Reported measurements

Measurements on Ge (lattice part, 298 K) yield a thermal conductivity of 0.64 W/(cm K).

By experiment, one obtains for Fe (bcc) a thermal conductivity of 0.72 W/(cm K).